Reported measurements

Q: What linear thermal expansion coefficient has been measured for CdS (P63mc, wurtzite, along a)?
A: 4.6 10⁻⁶/K.

Task: give the experimental result for Gd0.7Ca0.3Co0.4Mn0.6O3.
Answer: linear thermal expansion coefficient 10.5 10⁻⁶/K

Q: What linear thermal expansion coefficient has been measured for InP (F-43m, zincblende, 298 K)?
A: 4.8 10⁻⁶/K.

Q: What linear thermal expansion coefficient has been measured for AgBiTe2 (below 120 C, room-temperature phase)?
A: 25 10⁻⁶/K.